| compound | density [g/cm³], lab-measured |
|---|---|
| Ca(Cr0.5Nb0.5)O3 (perovskite-type) | 4.67 |
| Al2SiO4F2 (topaz, natural, some OH for F) | 3.54 |